Measured properties

composition & method & hole mobility [cm²/(V s)] \\
\hline
PbTe (intrinsic, 298 K) & experiment & 800 \\
GaN (film, 2.5e+17 carriers per cm³, p-type, Mg-doped, 0.3 um layer, Hall, 298 K) & experiment & 9 \\
PbSe (cubic, 300 K) & experiment & 1000 \\
Si (film, 9.5e+15 carriers per cm³, LPE from In melt at 920 C, no added dopant) & experiment & 259.7 \\
AlN (p-type, blue, thought to contain Al2OC traces; measurement reported as uncertain, Hall, 290 K) & experiment & 14 \\
InP (F-43m, zincblende, approximate, doping below 1e15 cm-3, 300 K) & experiment & 180 \\
SiC (4H, p+ layer Al-implanted at 500 C, annealed 1550 C, sheet hole density 3.85e13 cm-2, Hall) & experiment & 7.96 \\
In0.53Ga0.47As (low doping, low field, 298 K) & experiment & 200 \\
ZnAs2 (P21/c, monoclinic) & experiment & 100 \\
CuInSe2 (1e+18 carriers per cm³, p-type, annealed under S or Se overpressure) & experiment & 10 \\
PbTe (2.7e+18 carriers per cm³, p-type, carrier density from 77 K Hall coefficient, Hall, 296 K) & experiment & 885 \\
Ni0.3NbS2 (6.6e+21 carriers per cm³, Hall) & experiment & 4.3 \\
GaSb (film, 6e+16 carriers per cm³, undoped p-type epitaxial layer on GaAs, grown at 410 C, Hall, 298 K) & experiment & 750 \\
Si (Fd-3m, diamond, intrinsic, 300 K) & experiment & 500 \\
GaAs (300 K) & experiment & 320 \\
InP (purest material available, drift, 300 K) & experiment & 150 \\
GaN (P63mc, wurtzite, 300 K) & experiment & 10 \\
ZnO (P-doped p-type, highest reported, about 1 more common, 298 K) & experiment & 39.3 \\
CuGaSe2 (I-42d, film, chalcopyrite, epitaxial film, highest reported) & experiment & 250 \\
SnTe (Fm-3m, cubic, 100 K) & experiment & 3500 \\
GaSb (1e+17 carriers per cm³, p-type, typical value, Hall, 77 K) & experiment & 2500 \\
Ru2Si3 (1e+18 carriers per cm³, orthorhombic, along [001], Hall, 300 K) & experiment & 3.5 \\
Si (film, 1e+16 carriers per cm³, p-type, 0.5 um (100) film on (1-102) sapphire, Hall) & experiment & 90 \\
InAs (F-43m, zincblende, 300 K) & experiment & 500 \\
HgTe (F-43m, sphalerite) & experiment & 100 \\
CuGaSe2 (film, 6.9e+13 carriers per cm³, as-deposited, co-evaporated on glass, Hall, 298 K) & experiment & 4.4 \\
Cu2O (Pn-3m, 1.5e+15 carriers per cm³, p-type, Hall) & experiment & 51 \\
GaP (300 K) & experiment & 135 \\
InP (guide value, pure material, 300 K) & experiment & 150 \\
Ge (relatively pure sample, 300 K) & experiment & 1800 \\
Cu2O (film, RF magnetron sputtered at 600 °C, Hall) & experiment & 256 \\
AlSb (300 K) & experiment & 450 \\